Experimental results

Task: give the experimental result for MgSe (for Mg-Se).
Answer: bond length 2.726 Å

Task: give the experimental result for Cu3.6Mo6S8 (R-3, Chevrel phase, intracluster distance, for Mo-Mo).
Answer: bond length 2.67 Å

Task: give the experimental result for Bi0.8Dy0.2FeO3 (Pnma, ceramic, two longest bonds of octahedron; sample also contains R3c phase, for Fe-O, 298 K).
Answer: bond length 2.0958 Å

Task: give the experimental result for CaNi(CN)4(H2O)5 (C4 site, for Ni-C).
Answer: bond length 1.863 Å

Q: What bond length has been measured for Th2Ni17 (P63/mmc, Th2Ni17 type, shortest Th-Ni distance, for Th-Ni)?
A: 2.79 Å.

Q: What bond length has been measured for Al(OH)3 (hydrargillite, for Al-O)?
A: 1.85 Å.

Q: What bond length has been measured for ZnTe (for Zn-Te)?
A: 2.644 Å.

Q: What bond length has been measured for Ba1.14Mo8O16 (triclinic, Mo(2)-Mo(2'), distorted clusters, for Mo-Mo)?
A: 2.56 Å.

Task: give the experimental result for TaSe2 (2s, for Ta-Se).
Answer: bond length 2.59 Å

Q: What bond length has been measured for K (for K-K)?
A: 4.6 Å.

Q: What bond length has been measured for As (rhombohedral, for As-As, 293 K)?
A: 2.51 Å.

Task: give the experimental result for K2AlF5 (Pbcn, K2AlF5-2, terminal F(1), shortest Al-F, for Al-F, 293 K).
Answer: bond length 1.755 Å